In the laboratory, AlSb (cubic, 300 K) shows a Debye temperature of 370 K.

In the laboratory, Zr0.55Al0.10Ni0.05Cu0.30 (amorphous, cast rod, calorimetric) shows a Debye temperature of 257 K.

According to lab measurements, Be (from data near half the Debye temperature, calorimetric) has a Debye temperature of 940 K.

According to lab measurements, Ni (Fm-3m, fcc, elastic, 0 K) has a Debye temperature of 472 K.

According to lab measurements, SiO2 (amorphous, elastic, 298 K) has a Debye temperature of 498.5 K.

According to lab measurements, Re (Debye fit near T = 0.3 theta, calorimetric) has a Debye temperature of 300 K.

In the laboratory, MoS2 shows a Debye temperature of 290 K.

In the laboratory, C (diamond) shows a Debye temperature of 2220 K.

According to lab measurements, Ar (solid, low-temperature T^3 fit, calorimetric) has a Debye temperature of 92 K.

In the laboratory, Mn (α, elastic, 298 K) shows a Debye temperature of 473 K.

According to lab measurements, YNi4Al (polycrystal, Haucke compound, calorimetric) has a Debye temperature of 449.4 K.

In the laboratory, UO2 (Fm-3m, ceramic, fluorite, corrected to full density, elastic, 300 K) shows a Debye temperature of 384 K.

In the laboratory, Pt0.75Fe0.25 shows a Debye temperature of 258 K.

In the laboratory, Pr (P63/mmc, α, elastic) shows a Debye temperature of 144 K.

According to lab measurements, InSb (F-43m, zincblende, calorimetric, 250 K) has a Debye temperature of 204 K.

According to lab measurements, NaCl (mean value fitted over the temperature range, calorimetric, 25 to 664 K) has a Debye temperature of 281 K.

According to lab measurements, Ag (calorimetric, 4 K) has a Debye temperature of 225 K.

According to lab measurements, NaI (Fm-3m) has a Debye temperature of 164 K.

In the laboratory, Bi (fit at T near theta/2, calorimetric) shows a Debye temperature of 120 K.

According to lab measurements, EuF3 (from temperature dependence of Mössbauer spectra) has a Debye temperature of 283 K.

According to lab measurements, Ti (elastic) has a Debye temperature of 425.6 K.

In the laboratory, Zn (approximate value) shows a Debye temperature of 235 K.

In the laboratory, Cd (hexagonal, mean characteristic temperature) shows a Debye temperature of 158 K.

According to lab measurements, C (Fd-3m, diamond, from thermal expansion, thermal expansion) has a Debye temperature of 1860 K.